{"formula": "MgB8O13(H2O)4 (at 589 nm, paternoite, single listed value)", "source": "experimental", "refractive index": 1.528}
{"formula": "Ca7(PO4)2(SiO4)2 (at 589 nm, nagelschmidtite, least principal value)", "source": "experimental", "refractive index": 1.64}
{"formula": "SrF2(HF)2.5 (at 589 nm, middle principal value)", "source": "experimental", "refractive index": 1.38}
{"formula": "MgAl10O16 (Fd-3m, at 589 nm, spinel, synthetic)", "source": "experimental", "refractive index": 1.729}
{"formula": "FeSO4(H2O)7 (visible light, greatest principal value)", "source": "experimental", "refractive index": 1.494}
{"formula": "Rb2Mn(SO4)2(H2O)6 (at 656 nm, greatest principal value)", "source": "experimental", "refractive index": 1.4886}
{"formula": "Al3(OH)3(PO4)2(H2O)5 (Pnma, at 589 nm, wavellite, natural, Hellertown, minor F, middle principal value)", "source": "experimental", "refractive index": 1.535}
{"formula": "KBr (at 486 nm)", "source": "experimental", "refractive index": 1.5715}
{"formula": "As40S60 (amorphous, film, at 632.8 nm, before light exposure)", "source": "experimental", "refractive index": 2.458}
{"formula": "CaSiO3 (at 589 nm, monoclinic Ca3Si3O9, greatest principal value)", "source": "experimental", "refractive index": 1.654}
{"formula": "Si (at 1000 nm, approximate)", "source": "experimental", "refractive index": 3.5}
{"formula": "Ba2NaNb5O15 (tungsten bronze, along c)", "source": "experimental", "refractive index": 2.221}